compound, source, core-level binding energy [eV]
"K (3p3/2, for K)", measured, 18.3
"HgTe (4d5/2, relative to valence band top, for Te)", measured, 39.71
"Cu2O (film, O 1s, approximate, thin surface oxide on Cu foil, for O)", measured, 530
"MgB2 (polycrystal, B 1s, sputter-cleaned surface, for B)", measured, 187.2
"Rb (N2, for Rb)", measured, 15
"In2O3 (In photoelectron line, for In)", measured, 444.7
"Ca (2p3/2, for Ca)", measured, 346
"Bi2Se3 (film, rhombohedral, 4f5/2, for Bi)", measured, 163.2
"SnO2 (4s, for Sn)", measured, 138
"CeO2 (film, 3d, as-deposited film on stainless steel, all Ce4+, for Ce)", measured, 883
"KCl (2p3/2, for K)", measured, 292.5
"BaO (1s, approximate, C 1s = 284.6 eV reference, for O)", measured, 528.5
"NaI (4d3/2, for I)", measured, 53.5
"Si (2p3/2, relative to Fermi level, for Si)", measured, 99.2
"PrBa0.5Sr0.5Co2O5 (Pm-3m, cubic perovskite, 1s, lattice oxygen; oxygen content 5+delta; one value for Ba-deficient series x=0-0.08, for O)", measured, 528.1
"KBr (3p1/2, for Br)", measured, 189.3
"RbBr (4s1/2, for Rb)", measured, 29.8
"YF3 (4p, for Y)", measured, 27
"AlN (P63mc, film, wurtzite, Al 2p, Al-N subpeak, non-polar (11-20) sputtered film with surface oxide, for Al)", measured, 73.5
"Al (2p, for Al)", measured, 72.7
"SnO2 (film, 1s, electron-beam evaporated film, for O)", measured, 530.9
"Ti (L3 (2p3/2), relative to Fermi level, for Ti)", measured, 453.4
"BN (powder, hexagonal, 1s, bulk powder before exfoliation, for N)", measured, 397.8
"AlN (film, Al 2p, nitride component of partly oxidised sputtered film, for Al)", measured, 74.7
"Cu2ZnSnS4 (2p1/2, for Cu)", measured, 951.8
"La2O3 (O 1s, for O)", measured, 529
"Tl (5p3/2, for Tl)", measured, 73.5
"FeOOH (amorphous, film, 2p1/2, for Fe)", measured, 724.7
"KBr (4s1/2, for Br)", measured, 15
"CeO2 (3d3/2, Ce(IV) signal, relative to vacuum level, for Ce)", measured, 924.2
"CdTeO3 (powder, Cd 3d5/2, pressed powder, sputter-cleaned, some reduced to CdTe, for Cd)", measured, 405
"Co (2p1/2, for Co)", measured, 794